- Bi2O3 (powder, DTA peak in Bi-Sr-Ca-Cu oxide/carbonate mixture): melting point (measured) 817 °C
- S (monoclinic): melting point (measured) 119.3 °C
- Au0.4294Cu0.5706 (solidus, on cooling): melting point (measured) 894 °C
- Na2CO3: melting point (measured) 860 °C
- FeSe (congruent, at 53.6 at% Se): melting point (measured) 1070 °C
- BaTiO3: melting point (measured) 1620 °C
- KFeCl3 (β): melting point (measured) 406 °C
- ZrN (Fm-3m, NaCl type): melting point (measured) 2985 °C
- TaC (face-centred cubic): melting point (measured) 3880 °C
- Tl2LiLuCl6 (1% Ce-doped): melting point (measured) 400 °C
- SiCl4: melting point (measured) -68.8 °C
- YB6 (incongruent, peritectic): melting point (measured) 2600 °C